{"formula": "SiO2 (polycrystal, trigonal, polycrystal average from single-crystal data, 293 K)", "source": "measured", "Young's modulus [GPa]": 95}
{"formula": "Ti2SC (polycrystal, hexagonal MAX phase, 298 K)", "source": "measured", "Young's modulus [GPa]": 292}
{"formula": "SiC (film, 0.2 mm coating on graphite, from coated and uncoated beam moduli)", "source": "measured", "Young's modulus [GPa]": 336}
{"formula": "NaI (Fm-3m)", "source": "measured", "Young's modulus [GPa]": 22}
{"formula": "V", "source": "measured", "Young's modulus [GPa]": 136}
{"formula": "Fe ((100) face, in-plane modulus, from elastic compliances, along [100])", "source": "measured", "Young's modulus [GPa]": 130}
{"formula": "Zr0.5Nb0.5C (cubic, 300 to 700 K)", "source": "measured", "Young's modulus [GPa]": 470}
{"formula": "Sc (hcp, 298 K)", "source": "measured", "Young's modulus [GPa]": 80.9}
{"formula": "CaF2 (polycrystal, cubic, isotropic average from single-crystal data, 293 K)", "source": "measured", "Young's modulus [GPa]": 108}
{"formula": "Cu (573 K)", "source": "measured", "Young's modulus [GPa]": 99}
{"formula": "CrN (film, sputtered film, 48Cr-52N at.%)", "source": "measured", "Young's modulus [GPa]": 305.6}
{"formula": "Si (derived from measured stiffnesses, along [110])", "source": "measured", "Young's modulus [GPa]": 168}
{"formula": "Ni3Sn4 (296 K)", "source": "measured", "Young's modulus [GPa]": 141}
{"formula": "Na (Im-3m, bcc, along [100])", "source": "measured", "Young's modulus [GPa]": 2.1}
{"formula": "Y", "source": "measured", "Young's modulus [GPa]": 66}
{"formula": "Ni (773 K)", "source": "measured", "Young's modulus [GPa]": 162}
{"formula": "InP (F-43m)", "source": "measured", "Young's modulus [GPa]": 86}
{"formula": "Ti (bulk material)", "source": "measured", "Young's modulus [GPa]": 110}
{"formula": "Al (EC grade aluminum)", "source": "measured", "Young's modulus [GPa]": 68.9}
{"formula": "Pt (fcc)", "source": "measured", "Young's modulus [GPa]": 172}
{"formula": "Al2O3 (ceramic, dense sintered body, 298 K)", "source": "measured", "Young's modulus [GPa]": 352}
{"formula": "SiO2 (amorphous, fused quartz)", "source": "measured", "Young's modulus [GPa]": 69.3}
{"formula": "Au (fully annealed bulk, 300 K)", "source": "measured", "Young's modulus [GPa]": 77.2}
{"formula": "Au (film, 350 nm thick, DC sputtered)", "source": "measured", "Young's modulus [GPa]": 52}
{"formula": "LiYF4 (I41/a, scheelite, Nd-doped laser crystal)", "source": "measured", "Young's modulus [GPa]": 75}
{"formula": "Al (polycrystal, 99.992% Al sheet, H111 temper)", "source": "measured", "Young's modulus [GPa]": 69}
{"formula": "Co (hcp)", "source": "measured", "Young's modulus [GPa]": 206.8}
{"formula": "Zn (maximum over crystal directions, 298 K)", "source": "measured", "Young's modulus [GPa]": 123.5}
{"formula": "Si3N4 (β, along a)", "source": "measured", "Young's modulus [GPa]": 280}
{"formula": "AlN (P63mc, ceramic, wurtzite)", "source": "measured", "Young's modulus [GPa]": 304}
{"formula": "Al6Si2O13 (mullite, whisker)", "source": "measured", "Young's modulus [GPa]": 220}
{"formula": "Nb3Sn (Pm-3n, polycrystal, A15, polycrystalline average from measured single-crystal elastic constants, 298 K)", "source": "measured", "Young's modulus [GPa]": 137}